Values from experiment

composition & method & Néel temperature [K] \\
\hline
TbPtSn & experiment & 12 \\
UCd11 (Pm-3m, BaHg11 type) & experiment & 5 \\
SmRh4B4 (P42/nmc, CeCo4B4 type) & experiment & 0.87 \\
ErMo6Se8 (Chevrel) & experiment & 1.1 \\
Ir0.25Mn0.75 & experiment & 780 \\
EuFe2As2 (I4/mmm, ThCr2Si2 type, spin-density-wave order of Fe sublattice, approximate, for Fe) & experiment & 200 \\
LaErO3 (Pnma) & experiment & 2.4 \\
Bi2Fe4O9 & experiment & 265 \\
Gd0.287Dy0.713 & experiment & 197.5 \\
TbMnO3 (Tb sublattice ordering) & experiment & 7 \\
TmMn6Al6 (I4/mmm, ThMn12 type, rare-earth moments order) & experiment & 2 \\
K2NiF4 (I4/mmm, K2NiF4 type) & experiment & 97.1 \\
CrF2 (distorted rutile) & experiment & 53 \\
YMn2O5 (Pbam) & experiment & 45 \\
EuTe (Fm-3m, NaCl structure) & experiment & 9.6 \\
CuInVO5 & experiment & 2.7 \\